Zn (293 K) | lab-measured | density 7.12 g/cm³
Na2Th(SO4)3(H2O)6 | lab-measured | density 3.06 g/cm³
Bi2Te2S (tetradymite) | lab-measured | density 7.4 g/cm³
Sn (polycrystal, rod) | lab-measured | density 7.28 g/cm³
Sc (hex) | lab-measured | density 2.99 g/cm³
Al(ClO4)3(H2O)9 (298 K) | lab-measured | density 2 g/cm³
Ir0.101Pt0.899 | lab-measured | density 21.615 g/cm³
In2O3 (hexagonal) | lab-measured | density 7.311 g/cm³
HAl(UO2)4(AsO4)4(H2O)40 (arsenuranospathite) | lab-measured | density 2.54 g/cm³
HgS (metacinnabar, artificial, 298 K) | lab-measured | density 7.58 g/cm³
PbCuAsS3 (seligmannite) | lab-measured | density 5.38 g/cm³
Li4CdSn2S7 (monoclinic, X-ray density) | lab-measured | density 3.208 g/cm³
Ni2P (P-62m, C22) | lab-measured | density 7.2 g/cm³
Mg1.86Fe1.08Ca0.06Al2Si3O12 (garnet, 298 K) | lab-measured | density 3.839 g/cm³
KCaCl3 (Pnma, chlorocalcite, calculated from unit cell) | lab-measured | density 2.155 g/cm³
C (amorphous, film, amorphous carbon, deposited by cathodic arc) | lab-measured | density 2.6 g/cm³
Pu (α, monoclinic, phase stable below 119 C) | lab-measured | density 19.82 g/cm³
Ti (printed as specific gravity) | lab-measured | density 4.54 g/cm³
LiCl (specific gravity, 298 K) | lab-measured | density 2.068 g/cm³
Pt0.5517Rh0.4483 (composition converted from weight percent) | lab-measured | density 17.62 g/cm³
GaCeTe3 (hexagonal) | lab-measured | density 6.52 g/cm³
EuFeO3 (Pnma, X-ray density) | lab-measured | density 7.338 g/cm³
BaO (Fm-3m, rock salt, X-ray density, 298 K) | lab-measured | density 5.992 g/cm³
ZrO2 (P42/nmc, tetragonal) | lab-measured | density 6.1 g/cm³
MgS (Fm-3m, calculated from X-ray cell) | lab-measured | density 2.66 g/cm³
Te(OH)6 (cubic) | lab-measured | density 3.158 g/cm³
Cu (Fm-3m, fcc) | lab-measured | density 8.9528 g/cm³
Ho1.32Pb1.68Ge1.67Se7 (hexagonal, calculated from X-ray cell) | lab-measured | density 6.64 g/cm³
Bi2(MoO4)3 (288 K) | lab-measured | density 6.07 g/cm³
PbS (solid at the melting point) | lab-measured | density 7.07 g/cm³
BaSm4(SiO4)3Se (hexagonal, calculated from X-ray cell, 153 K) | lab-measured | density 6.287 g/cm³
PbTe | lab-measured | density 8.1 g/cm³